Q: What monoclinic angle β has been measured for LiNdP4O12 (monoclinic)?
A: 126.38 °.

Task: give the experimental result for Li0.24PbTiS3 (monoclinic).
Answer: monoclinic angle β 98.5 °

Q: What monoclinic angle β has been measured for AgHgAsS3 (laffittite)?
A: 115.16 °.

Task: give the experimental result for Pd5B2 (monoclinic).
Answer: monoclinic angle β 97 °

Q: What monoclinic angle β has been measured for Al4(P2S6)3 (monoclinic)?
A: 106.93 °.

Q: What monoclinic angle β has been measured for ZnV2O6 (powder, monoclinic)?
A: 111.23 °.

Task: give the experimental result for Ca2Al2V(SiO4)(Si2O7)O(OH) (mukhinite).
Answer: monoclinic angle β 115.5 °

Q: What monoclinic angle β has been measured for Ga4GeO8 (α)?
A: 125.06 °.

Task: give the experimental result for BaBiO3 (powder, monoclinic).
Answer: monoclinic angle β 90.2 °

Task: give the experimental result for K2Al3Li2AlSi7O20(OH)4 (lepidolite, 2M2 mica).
Answer: monoclinic angle β 98 °

Task: give the experimental result for Na2B12Br12(H2O)8.
Answer: monoclinic angle β 99.81 °

Task: give the experimental result for CoH(PF3)4 (molecular crystal grown at about -125 C).
Answer: monoclinic angle β 122.4 °

Q: What monoclinic angle β has been measured for Pr2Si2O7 (α)?
A: 112.59 °.

Task: give the experimental result for FeMn(PO4)O (stanekite).
Answer: monoclinic angle β 105.93 °

Q: What monoclinic angle β has been measured for Cs4Pu(SO4)4(H2O)2?
A: 91.61 °.

Task: give the experimental result for Cs4Mo6P10O38.
Answer: monoclinic angle β 105.58 °

Q: What monoclinic angle β has been measured for K0.3Na1.7Al4(Si3Al)2O20(OH)4 (paragonite)?
A: 94.58 °.

Q: What monoclinic angle β has been measured for Ca3PbZn4(SiO4)4 (esperite, B-centred cell)?
A: 90 °.

Task: give the experimental result for NiP2 (monoclinic, NiP2 type, annealed at 700 C, with Ni5P4).
Answer: monoclinic angle β 126.16 °

Task: give the experimental result for Na4Zr2Si10O26(H2O)10 (natrolemoynite).
Answer: monoclinic angle β 105.5 °

Task: give the experimental result for CoCl2(H2O)2.
Answer: monoclinic angle β 97.55 °

Q: What monoclinic angle β has been measured for P (violet phosphorus (Hittorf's, monoclinic, P2/n))?
A: 97.776 °.

Q: What monoclinic angle β has been measured for Ca2YRuO6 (rock-salt-ordered double perovskite)?
A: 90.25 °.

Task: give the experimental result for Ba2Cu5F14 (α).
Answer: monoclinic angle β 117.1 °

Q: What monoclinic angle β has been measured for Al5FeSi (β, monoclinic)?
A: 91 °.

Q: What monoclinic angle β has been measured for Al13Fe4 (θ, monoclinic)?
A: 107.75 °.

Task: give the experimental result for CaHPO4(H2O)2 (H4_6 (gypsum type)).
Answer: monoclinic angle β 95.3 °

Q: What monoclinic angle β has been measured for CdK2P2O7(H2O)4?
A: 118.29 °.

Q: What monoclinic angle β has been measured for La4Ti4O14?
A: 98.66 °.

Task: give the experimental result for Fe(PO3)2.
Answer: monoclinic angle β 107.22 °

Task: give the experimental result for Cs2(UO2)2P6O18.
Answer: monoclinic angle β 104.25 °

Task: give the experimental result for Yb4Al0.5Si1.5O7.5N1.5 (monoclinic).
Answer: monoclinic angle β 108.12 °